By experiment, one obtains for Pd (Fm-3m, fcc) a Young's modulus of 117 GPa. By experiment, one obtains for Si3N4 (ceramic, hot-pressed with MgO additive) a Young's modulus of 317 GPa. Measurements on Al (polycrystal, commercial purity, 99.5-99.7% Al) yield a Young's modulus of 65 GPa. Measurements on Si3N4 (ceramic) yield a Young's modulus of 295 GPa. By experiment, one obtains for Ge (from cubic elastic compliance, 1/s11, along [100]) a Young's modulus of 103 GPa. By experiment, one obtains for Cu (polycrystal, electrodeposited, sulfate bath without additives, as deposited) a Young's modulus of 110 GPa. By experiment, one obtains for Cu (commercial copper, typical value) a Young's modulus of 117 GPa. Measurements on Ti (unalloyed commercial titanium, 673 K) yield a Young's modulus of 79 GPa.